compound, source, saturation moment per atom [μB]
"La0.5Eu0.2Ba0.3MnO3 (R-3c, polycrystal, rhombohedral)", measured, 0.74
Dy0.6Ho0.4Al2 (4.2 K), measured, 3.14